In the laboratory, CdS (hexagonal, far infrared, constant over 100-1000 um, along c) shows a refractive index of 3.3.
In the laboratory, Re (at 590 nm, along c) shows a refractive index of 3.
In the laboratory, PbTe (approximate, infrared) shows a refractive index of 6.
According to lab measurements, Cr (film, at 397 nm) has a refractive index of 2.
In the laboratory, CuPbFe2(SO4)2(OH)6(H2O) (at 589 nm, beaverite, in the basal plane) shows a refractive index of 1.8.
According to lab measurements, AgGaSe2 (at 10600 nm, in the basal plane, 293 K) has a refractive index of 2.6.
In the laboratory, SiO (film, indicative value, depends on deposition) shows a refractive index of 1.9.
According to lab measurements, SiO2 (amorphous, at 361 nm, fused quartz) has a refractive index of 1.5.
According to lab measurements, K2S2O6 (at 486 nm, along c) has a refractive index of 1.5.
In the laboratory, Ca3Al2Si3O12 (at 589 nm, grossular, synthetic end member) shows a refractive index of 1.7.
In the laboratory, MgSiO3 (at 589 nm, enstatite, mean of principal indices) shows a refractive index of 1.7.
According to lab measurements, BeSO4(H2O)4 (at 532.1 nm, along c, 298 K) has a refractive index of 1.4.
In the laboratory, Mn (at 495.9 nm) shows a refractive index of 2.2.
In the laboratory, BaSO4 (Pnma, at 656 nm, barite, least principal value) shows a refractive index of 1.6.
According to lab measurements, MnTe (measured between 8 and 14 um, light propagating along c, in the basal plane) has a refractive index of 3.2.
According to lab measurements, Li3PO4 (Pnma, at 589 nm, orthorhombic (S1_2), least principal value) has a refractive index of 1.6.
In the laboratory, AsS (at 671 nm, realgar, lithium line, greatest principal value) shows a refractive index of 2.6.
According to lab measurements, Sb2Se3 (amorphous, at 633 nm) has a refractive index of 4.
According to lab measurements, RbBr (at 632.8 nm) has a refractive index of 1.6.
In the laboratory, Co3(AsO4)2(H2O)8 (at 589 nm, monoclinic, middle principal value) shows a refractive index of 1.7.
According to lab measurements, KCa4FSi8O20(H2O)8 (at 589 nm, apophyllite, along c) has a refractive index of 1.5.
In the laboratory, Y3Al5O12 (Tm3+ doped, in 1870-2060 nm laser band) shows a refractive index of 1.8.
In the laboratory, SiO2 (at 630 nm, along c) shows a refractive index of 1.6.
In the laboratory, Mg0.6Fe1.4SiO4 (Pnma, at 589 nm, olivine, greatest principal value) shows a refractive index of 1.8.